Reported measurements

[experimental] Fe (carbonyl iron, saturation induction Bs): saturation magnetisation = 2.2 T
[experimental] Ni3Fe (aged for maximum atomic ordering, approximate value): saturation magnetisation = 1.21 T
[experimental] Eu3Fe5O12 (Ia-3d, garnet, 293 K): saturation magnetisation = 0.111 T
[experimental] Co (P63/mmc, hcp, 298 K): saturation magnetisation = 1.798 T
[experimental] Fe0.923Si0.077: saturation magnetisation = 1.95 T
[experimental] Y1.15Gd0.99Yb0.86Fe4.16Ga0.84O12 (Ia-3d, film, garnet, 298 K): saturation magnetisation = 0.016 T
[experimental] Ni (Fm-3m, fcc, bulk): saturation magnetisation = 0.608 T
[experimental] La2Fe14B (300 K): saturation magnetisation = 1.38 T
[experimental] Co (saturation flux density, 99.8% purity, 300 K): saturation magnetisation = 1.79 T
[experimental] ZnFe2O4 (film, spinel, sputtered, annealed 200 C in air, nanocrystalline, cation-disordered, field in plane): saturation magnetisation = 0.319 T
[experimental] BaFe12O19 (film, magnetoplumbite, LPE film on m-plane sapphire, 60-200 um thick): saturation magnetisation = 0.442 T
[experimental] Fe0.35Ni0.20Pt0.45 (P4/mmm, film, L1_0, 298 K): saturation magnetisation = 1.13 T
[experimental] Nd2YScFe4O12 (garnet, rises about 2% per tesla, 77 K): saturation magnetisation = 0.2528 T
[experimental] GdFeO3 (orthoferrite, weak net moment of canted antiferromagnet): saturation magnetisation = 0.00942 T
[experimental] Ni (extrapolated to 0 K, 0 K): saturation magnetisation = 0.64 T
[experimental] Co2FeSi (bulk): saturation magnetisation = 1.546 T
[experimental] Dy (extrapolated to 0 K, 0 K): saturation magnetisation = 3.756 T